Measured properties

[experimental] CdS (unclamped, at 10 kHz, along c, 77 K): static permittivity = 9.5